Values from experiment

formula & method & band gap [eV] \\
\hline
AgAlO2 (β, orthorhombic) & experiment & 2.95 \\
Nb2O5 (amorphous) & experiment & 3.4 \\